Measured properties

composition & method & bond length [Å] \\
\hline
Y3Fe5O12 (Ia-3d, garnet, dodecahedral site, shorter of two distances, for Y-O) & experiment & 2.356 \\